Experiments find that TiFe (no CsCl-type superlattice lines observed) has a unit cell of a = 2.978 Å. Experiment gives Bi2Sr2CaCu2O8 (film, c-axis oriented MBE film, oxygen content not determined) a unit cell of c = 30.9 Å. Experiments find that Na3AlTi3Si6O21(H2O)3 (vinogradovite) has a unit cell of a = 24.28 Å, c = 5.23 Å. Experiments find that Hg3Se2ZrCl6 (monoclinic) has a unit cell of a = 13.113 Å, b = 7.497 Å, c = 6.633 Å. Experiment gives Y3Al5O12 (Ia-3d, garnet) a unit cell of a = 12.03 Å. Experiment gives TmFeB4 (YCrB4 type, 298 K) a unit cell of a = 5.85 Å, b = 11.32 Å, c = 3.365 Å. Experiments find that (NH4)3H(SO4)2 (letovicite) has a unit cell of a = 15.435 Å, b = 5.865 Å, c = 10.17 Å. Experiments find that Li2Ta3S6 (P63/mmc, powder, LiNbS2 type) has a unit cell of a = 3.333 Å, c = 12.89 Å.